By experiment, one obtains for NiP2 (NiP2 type) a monoclinic angle β of 126.24 °.
By experiment, one obtains for K4SiO4 (Cs4SnO4 type) a monoclinic angle β of 112.83 °.
By experiment, one obtains for EuI2 (EuI2 type (monoclinic)) a monoclinic angle β of 98 °.
Measurements on K4.05Cs1.95Dy4(SO4)9(H2O)2 yield a monoclinic angle β of 95.73 °.
Measurements on NdTaO4 yield a monoclinic angle β of 96.76 °.
By experiment, one obtains for Li2HfO3 a monoclinic angle β of 112.9 °.
Measurements on Na3(VO)(PO4)(HPO4) yield a monoclinic angle β of 104.86 °.
Measurements on In6Se7 (monoclinic, In6Te7 type) yield a monoclinic angle β of 109.34 °.